PbFe2Zn(SO4)2(OH)6 (beaverite-(Zn), trigonal, calculated from X-ray cell) by measurement -> density 4.2 g/cm³
Mg (nominal density) by measurement -> density 1.7 g/cm³
Al0.5Dy3(Si0.50Al0.50)S7 (hexagonal) by measurement -> density 5.2 g/cm³
Th2N2Sb (I4/mmm, (Na0.25Bi0.75)2O2Cl type) by measurement -> density 9.2 g/cm³
Na3Al16(SO4)2(PO4)10(OH)17(H2O)20 (peisleyite) by measurement -> density 2.1 g/cm³
MgSO4(H2O)6 (hexahydrite) by measurement -> density 1.7 g/cm³
Na3AlF6 (P21/c, cryolite, specific gravity of mineral) by measurement -> density 3 g/cm³
LaSi2 (I41/amd, ThSi2 type) by measurement -> density 5 g/cm³
Al (wire, given as relative density) by measurement -> density 2.7 g/cm³
ZrSiO4 (zircon, specific gravity of mineral) by measurement -> density 4.7 g/cm³
AlN (ceramic, >99.5% pure) by measurement -> density 3.2 g/cm³
K2Mg(SO4)2(H2O)6 (P21/c, picromerite, X-ray density from cell) by measurement -> density 2 g/cm³
Cs2Sn3Se7 (monoclinic, directly measured, not X-ray density) by measurement -> density 3.6 g/cm³
HoB4 by measurement -> density 6.8 g/cm³
SiO2 (β-quartz, approximate value, 873 K) by measurement -> density 2.5 g/cm³
ZrC (Fm-3m, B1) by measurement -> density 6.5 g/cm³
Ta4AlC3 (α (413 MAX phase), theoretical density from lattice parameters) by measurement -> density 13 g/cm³
Os (P63/mmc, polycrystal, hcp, arc-melted button, measured directly) by measurement -> density 23 g/cm³
Nd (Im-3m, β, bcc, 1156 K) by measurement -> density 6.8 g/cm³
NiS2 (Pa-3, vaesite, from X-ray cell) by measurement -> density 4.5 g/cm³
NaF (villiaumite, initial density of shock-wave samples) by measurement -> density 2.8 g/cm³
Ca9B26O34(OH)24Cl4(H2O)13 (P21, ruitenbergite, from cell) by measurement -> density 2.1 g/cm³
MnGeN2 (Pna21, MgGeN2 type, orthorhombic) by measurement -> density 5.4 g/cm³
SnI2 by measurement -> density 5.3 g/cm³